Experiments find that Al (enthalpy of atomization at 25 C, 298 K) has a cohesive energy of 324 kJ/mol.

Experiment gives Eu (atomisation enthalpy) a cohesive energy of 175.3 kJ/mol.

Experiment gives Au (enthalpy of atomization from standard state, 298 K) a cohesive energy of 368 kJ/mol.

Experiments find that Th (enthalpy of atomisation at 298 K, from standard state, 298 K) has a cohesive energy of 575.3 kJ/mol.

Experiments find that Ir (atomisation enthalpy at 298 K, 298 K) has a cohesive energy of 665 kJ/mol.

Experiments find that Ge (Fd-3m, diamond structure, enthalpy of atomisation) has a cohesive energy of 376 kJ/mol.

Experiments find that Fe (standard enthalpy of atomisation) has a cohesive energy of 415.5 kJ/mol.

Experiments find that Pt (Fm-3m, fcc) has a cohesive energy of 564 kJ/mol.

Experiment gives B (atomisation enthalpy at 298 K, from the element's standard state, 298 K) a cohesive energy of 560 kJ/mol.

Experiments find that B (heat of sublimation at 298.15 K, 298.15 K) has a cohesive energy of 555.6 kJ/mol.

Experiment gives Cu (standard enthalpy of atomisation) a cohesive energy of 339 kJ/mol.

Experiments find that Mg (standard enthalpy of atomization, 298 K) has a cohesive energy of 147.7 kJ/mol.

Experiments find that Ba (sublimation enthalpy) has a cohesive energy of 185 kJ/mol.

Experiments find that W (Im-3m, bcc, enthalpy of atomisation) has a cohesive energy of 851 kJ/mol.

Experiments find that C (sublimation enthalpy to atoms) has a cohesive energy of 716.7 kJ/mol.

Experiments find that Os (atomisation enthalpy at 25 C, 298 K) has a cohesive energy of 787 kJ/mol.